[lab-measured] LiTaO3: piezoelectric coefficient d33 = 9.2 pC/N
[lab-measured] K0.5Na0.5NbO3 (ceramic, orthorhombic, approximate, spark plasma sintered, submicron grains): piezoelectric coefficient d33 = 148 pC/N
[lab-measured] SbNbO4 (493 K): piezoelectric coefficient d33 = 30 pC/N
[lab-measured] CdSe (6mm, 298 K): piezoelectric coefficient d33 = 7.84 pC/N
[lab-measured] Bi0.75Ba0.25Fe0.75Zr0.025Ti0.225O3 (ceramic): piezoelectric coefficient d33 = 138 pC/N
[lab-measured] BaTiO3 (ceramic): piezoelectric coefficient d33 = 150 pC/N
[lab-measured] PbZn0.3067Nb0.6133Ti0.08O3 ([001] oriented, along [001]): piezoelectric coefficient d33 = 2500 pC/N
[lab-measured] In2Se3 (film, effective, converse effect, exfoliated): piezoelectric coefficient d33 = 0.3 pC/N